Values from experiment

composition	unit cell (lab-measured)
NbCl5 (monoclinic)	b = 17.98 Å, c = 5.888 Å
Ga2O3 (β (monoclinic))	a = 12.23 Å, b = 3.04 Å, c = 5.8 Å
Ni0.57Co0.43Fe0.11V0.63Mo0.26P (grammatikopoulosite, Co2Si type)	a = 5.889 Å, b = 3.572 Å, c = 6.815 Å
CaBeF4 (tetragonal)	a = 6.9 Å, c = 6.07 Å